As measured, MgCO3(H2O)5 (monoclinic) is found to have a standard entropy of 280 J/(mol K).

Na5P3O10(H2O)6 (298.15 K) was studied experimentally, and its standard entropy equals 611 J/(mol K).